HgS (α, along [001]) was studied experimentally, and its longitudinal speed of sound equals 2.45 km/s. GaN (P63mc, wurtzite, derived from elastic constants, along [100]) was studied experimentally, and its longitudinal speed of sound equals 7.96 km/s. ZnS (F-43m, zincblende, along [100]) was studied experimentally, and its longitudinal speed of sound equals 5 km/s. Al2SiO5 (kyanite, along [100]) was studied experimentally, and its longitudinal speed of sound equals 9 km/s. Cu5FeS4 (bornite) was studied experimentally, and its longitudinal speed of sound equals 3.8 km/s. NaI (along [100], 293 K) was studied experimentally, and its longitudinal speed of sound equals 2.83 km/s. AlN (ceramic, sintered, 4-6 um grains, 1-2% voids) was studied experimentally, and its longitudinal speed of sound equals 10.45 km/s. As measured, Fe2.31Mg0.36Ca0.24Mn0.12Al2Si3O12 (Ia-3d, polycrystal, garnet, Hill average from single-crystal data) is found to have a longitudinal speed of sound of 8.04 km/s. As measured, Ba is found to have a longitudinal speed of sound of 2.16 km/s. As measured, MgAl2O4 (Fd-3m, spinel, natural ordered spinel, isotropic average from single-crystal elastic constants, 943 K) is found to have a longitudinal speed of sound of 9.63 km/s. Be3Al2Si6O18 (beryl, along theta=36 deg, phi=0 deg) was studied experimentally, and its longitudinal speed of sound equals 9.76 km/s. As measured, MgO (Fm-3m, periclase, isotropic aggregate (VRH), 298 K) is found to have a longitudinal speed of sound of 9.7 km/s. Ca3Al2(SiO4)3 (Ia-3d, grossular garnet, isotropic average from elastic moduli, 300 K) was studied experimentally, and its longitudinal speed of sound equals 9.29 km/s. As measured, MgBaF4 (orthorhombic, Hill average of single-crystal constants, 293 K) is found to have a longitudinal speed of sound of 4.807 km/s. As measured, ZnTe (298 K) is found to have a longitudinal speed of sound of 3.8 km/s. As measured, CaCO3 (R-3c, calcite) is found to have a longitudinal speed of sound of 6.64 km/s. As measured, (Mn0.02Fe0.64Mg0.23Ca0.11)3Al2Si3O12 (Ia-3d, garnet, along [100]) is found to have a longitudinal speed of sound of 8.45 km/s. KAlSi3O8 (microcline, normal to (001), natural sample) was studied experimentally, and its longitudinal speed of sound equals 6.95 km/s. MgF2 (P42/mnm, polycrystal, rutile) was studied experimentally, and its longitudinal speed of sound equals 7.4 km/s. As measured, Cu (cubic, 0 K) is found to have a longitudinal speed of sound of 4.798 km/s. As measured, Er is found to have a longitudinal speed of sound of 3.13 km/s. TiB2 (ceramic) was studied experimentally, and its longitudinal speed of sound equals 11.3 km/s. TlBr (along [111], 293 K) was studied experimentally, and its longitudinal speed of sound equals 2.07 km/s. PbMoO4 was studied experimentally, and its longitudinal speed of sound equals 3.74 km/s.